Experimental results

Experiment gives IrGe (orthorhombic) a unit cell of a = 6.28 Å, b = 5.61 Å, c = 3.49 Å.

Experiments find that AgCuSe (eucairite (orthorhombic), 298 K) has a unit cell of a = 4.11 Å, b = 20.35 Å, c = 6.31 Å.

Experiment gives SnSe2 (hexagonal) a unit cell of a = 3.81 Å, c = 6.14 Å.

Experiment gives YGaO3 (P63cm, hexagonal) a unit cell of a = 6.07 Å, c = 11.62 Å.

Experiments find that DyMn1.5Ni3.5 (F-43m, AuBe5 type) has a unit cell of a = 6.98 Å.

Experiments find that LiTlO2 (I41/amd, β, tetragonal α-LiFeO2 type) has a unit cell of a = 4.55 Å, c = 9.26 Å.

Experiment gives La2Cu2Mg (P4/mbm, Mo2FeB2 type) a unit cell of a = 7.92 Å.

Experiments find that NpO2 (Fm-3m, fluorite) has a unit cell of a = 5.43 Å.

Experiment gives Mn2Zr (hexagonal) a unit cell of a = 5.03 Å, c = 8.22 Å.

Experiment gives SnP (Fm-3m, NaCl type) a unit cell of a = 5.54 Å.

Experiments find that PuPt2 (Fd-3m, cubic Laves phase (MgCu2 type)) has a unit cell of a = 7.65 Å.

Experiments find that GaPO4 (orthorhombic (pseudotetragonal), metastable modification) has a unit cell of a = 6.97 Å.

Experiment gives Ca4(PO4)2O (monoclinic) a unit cell of a = 7.01 Å, b = 11.98 Å, c = 9.46 Å.

Experiments find that Ag2SnSe3 (cubic, synthesized at 6.5 GPa and 1000 C) has a unit cell of a = 5.64 Å.

Experiment gives LiSiBO4 (I-4) a unit cell of a = 4.4 Å, c = 6.84 Å.

Experiments find that Na4Bi(SO4)3Cl (P63/m, aiolosite, apatite type) has a unit cell of a = 9.63 Å, c = 6.88 Å.

Experiments find that Ca10(PO4)6(NCN) (P63/m, apatite) has a unit cell of a = 9.42 Å, c = 6.85 Å.

Experiments find that Na6Pb3(PS4)4 (α (trigonal)) has a unit cell of a = 19.45 Å, c = 6.17 Å.

Experiment gives Si3N4 (Fd-3m, γ, spinel) a unit cell of a = 7.74 Å.

Experiment gives Pt3Ge2 (orthorhombic, MnP-type superstructure) a unit cell of a = 7.54 Å, b = 3.42 Å, c = 12.24 Å.

Experiments find that Ni10P3Sn5 (Ni10P3Sn5 type, triclinic, annealed at 700 °C, in Ni-P-Sn multiphase sample) has a unit cell of b = 8.43 Å.

Experiments find that CePt5 (P6/mmm, D2d) has a unit cell of a = 5.37 Å, c = 4.38 Å.

Experiment gives HCl (cubic) a unit cell of a = 5.45 Å.

Experiment gives VOBr (78 K) a unit cell of a = 3.77 Å, b = 8.38 Å, c = 3.4 Å.

Experiments find that ThSi2 (I41/amd, Si2Th type, tetragonal) has a unit cell of a = 4.14 Å, c = 14.38 Å.

Experiments find that Cr2BeO4 (orthorhombic Pbnm) has a unit cell of a = 4.55 Å, b = 9.79 Å, c = 5.66 Å.

Experiments find that N2 (P63/mmc, β, 46 K) has a unit cell of a = 4.05 Å.

Experiment gives In2O3 (bixbyite) a unit cell of a = 10.12 Å.

Experiments find that BaO2 (I4/mmm, tetragonal CaC2 type, 298 K) has a unit cell of a = 3.82 Å, c = 6.85 Å.

Experiments find that ZnGa2Te4 (low-temperature tetragonal modification, annealed at 320 C for 300 h) has a unit cell of a = 5.94 Å, c = 11.87 Å.

Experiment gives TlBa2CaCu2O7 (Tl1212, oxygen-deficient) a unit cell of a = 3.85 Å, c = 12.76 Å.

Experiment gives LaCo2B2 (I4/mmm, 298 K) a unit cell of a = 3.62 Å.